Laboratory data

AlAs (indirect, X valley, 300 K) was studied experimentally, and its band gap equals 2.2 eV.
TiO2 (P42/mnm, rutile, stated as direct, 298 K) was studied experimentally, and its band gap equals 3.1 eV.
Hg3S2Cl2 (indirect) was studied experimentally, and its band gap equals 2.6 eV.
As measured, SiC (R3m, 15R, indirect, exciton energy gap, optical absorption, 4.2 K) is found to have a band gap of 3.0 eV.
SnTe (Fm-3m, NaCl type) was studied experimentally, and its band gap equals 0.2 eV.
As measured, Hg5In2Te8 (B3 with superlattice, 298 K) is found to have a band gap of 0.7 eV.
As measured, GaSb (298 K) is found to have a band gap of 0.7 eV.
WO3 (monoclinic I (γ), quasi-cubic-like crystals, nearly equal {002}, {200}, {020} facets) was studied experimentally, and its band gap equals 2.7 eV.
As measured, AlAs (indirect (X minimum), extrapolated to 0 K, 0 K) is found to have a band gap of 2.2 eV.
P (black phosphorus, direct, bulk, approximate) was studied experimentally, and its band gap equals 0.3 eV.
As measured, FeSi (P213, B20 (ε)) is found to have a band gap of 0.1 eV.
Ba14InP11 (tetragonal) was studied experimentally, and its band gap equals 1.6 eV.
As measured, Cd3P2 (bulk) is found to have a band gap of 0.5 eV.
As measured, InAs (n-type, 150 K) is found to have a band gap of 0.4 eV.
As measured, Ag2BaSnS4 (orthorhombic) is found to have a band gap of 1.9 eV.
As measured, MgSrSnSe4 (orthorhombic) is found to have a band gap of 1.8 eV.